CsZnYSe₃
Band gap: 2.41 eV

CuGa0.75In0.25Se2
Band gap: 1.46 eV